Task: give the experimental result for W (Im-3m, bcc).
Answer: Young's modulus 393 GPa

Task: give the experimental result for ZnO (along c).
Answer: Young's modulus 143 GPa

Q: What Young's modulus has been measured for La (P63/mmc, hcp)?
A: 38 GPa.

Q: What Young's modulus has been measured for Er (hcp)?
A: 66 GPa.